Experimental results

- Ti (2s, for Ti): core-level binding energy (experimental) 561 eV
- Na2S2O3 (2p, central S, for S): core-level binding energy (experimental) 168.6 eV
- TiO2 (P42/mnm, powder, rutile, Ti 2p3/2, natural rutile with Fe and V impurities, for Ti): core-level binding energy (experimental) 458.4 eV
- Nb2O5 (3d3/2, for Nb): core-level binding energy (experimental) 210.2 eV
- SiO2 (film, 2p, thin surface oxide on Si reacted with C2H2 at 950 C, for Si): core-level binding energy (experimental) 102.6 eV
- ZnO (powder, 1s, lattice oxygen component, for O): core-level binding energy (experimental) 531 eV
- YBa2Cu3O6.05 (tetragonal, 5p3/2, relative to Fermi level, for Ba): core-level binding energy (experimental) 13.7 eV
- MoS2 (2H, S 2s, hydrothermally grown nanosheets, for S): core-level binding energy (experimental) 226.7 eV
- C3N4 (powder, graphitic, N 1s, sp2 N in C-N=C, adventitious C at 284.6 eV, for N, 298 K): core-level binding energy (experimental) 398.5 eV
- Ni (3p1/2, for Ni): core-level binding energy (experimental) 68 eV
- HfO2 (film, 4f7/2, Hf4+ component, slightly O-deficient polycrystalline film, for Hf): core-level binding energy (experimental) 17.16 eV
- Ga2O3 (3p3/2, for Ga): core-level binding energy (experimental) 106 eV
- Th (5s, one-particle approximation not valid, for Th): core-level binding energy (experimental) 290 eV
- Sb (3d5/2, for Sb): core-level binding energy (experimental) 528.02 eV
- Sb (4d5/2, for Sb): core-level binding energy (experimental) 32.1 eV
- Ga2O3 (Ga 3d, for Ga): core-level binding energy (experimental) 20.2 eV
- AgI (3d5/2, for I): core-level binding energy (experimental) 619.4 eV
- Os (N1 (4s), for Os): core-level binding energy (experimental) 655 eV
- Dy2O3 (film, 4d main peak, air-oxidised electrodeposit on Au(111), oxygen-rich surface, for Dy): core-level binding energy (experimental) 157 eV
- Ce (3p1/2, for Ce): core-level binding energy (experimental) 1273 eV
- Cr (2p, metallic Cr in binder of WC-10Co-4Cr coating, for Cr): core-level binding energy (experimental) 574.2 eV
- Al2O3 (Al 2p, for Al): core-level binding energy (experimental) 75.2 eV
- EuF3 (3d3/2, relative to vacuum level, for Eu): core-level binding energy (experimental) 1173.6 eV
- CdSnAs2 (4d, relative to valence band edge, for Cd, 300 K): core-level binding energy (experimental) 10.5 eV
- Ca2GaTaO6 (powder, 3d, lower of two peaks, 0.03 Sm3+ doped, C 1s at 284.6 eV, for Ga): core-level binding energy (experimental) 19.29 eV
- KHCO3 (C 1s of carbonate, C 1s reference 285 eV, for C): core-level binding energy (experimental) 290 eV
- In2S3 (3d5/2, for In): core-level binding energy (experimental) 444.7 eV
- KBr (3p, for K): core-level binding energy (experimental) 17.8 eV
- Hf0.37Ti0.75O2 (film, 1s, component assigned to Hf-O, PEALD film with C and Cl residue, for O, 298 K): core-level binding energy (experimental) 531.65 eV
- FePO4 (P 2p, C 1s reference 285 eV, for P): core-level binding energy (experimental) 134 eV
- SrO (Sr 4p, for Sr): core-level binding energy (experimental) 20 eV
- NaI (4d5/2, for I): core-level binding energy (experimental) 50.3 eV